Experimental results

Experiments find that V (for V, 1153 K) has a diffusion coefficient of 3.85e-15 cm²/s.

Experiments find that GdBaCo2O5 (layered double perovskite, oxygen tracer diffusion, oxygen content 5+delta, for O, 848 K) has a diffusion coefficient of 4.8e-10 cm²/s.

Experiment gives La0.80Sr0.20MnO3 (perovskite, tracer D*, pO2 1 atm, for O, 1073 K) a diffusion coefficient of 4e-15 cm²/s.

Experiments find that CdS (approximate, for I, 1273 K) has a diffusion coefficient of 5e-12 cm²/s.

Experiment gives SiC (for B, 2573 K) a diffusion coefficient of 5e-10 cm²/s.

Experiment gives Fe0.3Ni0.7 (self-diffusion (tracer) coefficient in homogeneous alloy, for Fe, 1473 K) a diffusion coefficient of 2.5e-10 cm²/s.

Experiments find that Cu0.775Zn0.225 (α, partial (intrinsic) coefficient from interdiffusion with markers, for Zn, 1128 K) has a diffusion coefficient of 1.23e-08 cm²/s.

Experiment gives Fe (austenite, 2 at% C, for C, 1121 K) a diffusion coefficient of 3.6e-08 cm²/s.

Experiment gives La0.90Sr0.10MnO3 (oxygen tracer diffusion, for O, 1273 K) a diffusion coefficient of 4.78e-12 cm²/s.

Experiment gives Nb (one of several experimental points at this temperature, for Nb, 2695 K) a diffusion coefficient of 1.13e-08 cm²/s.

Experiments find that GaAs (thermal equilibrium diffusion, no implantation damage, for Se, 1073 K) has a diffusion coefficient of 1e-16 cm²/s.

Experiment gives Si (for P, 1373 K) a diffusion coefficient of 4.2e-13 cm²/s.

Experiments find that Cu0.8045Zn0.1955 (interdiffusion, 20 wt% Zn, for Zn, 1023 K) has a diffusion coefficient of 1.95e-09 cm²/s.

Experiment gives Ni (volume self-diffusion at 0.9 of melting point, for Ni, 1553 K) a diffusion coefficient of 4.5e-10 cm²/s.

Experiment gives CuI (α, for Cu, 705 K) a diffusion coefficient of 1.6e-05 cm²/s.

Experiments find that Pb (chemical diffusion, 1.0 at.% Mg, for Mg, 523 K) has a diffusion coefficient of 6.9e-10 cm²/s.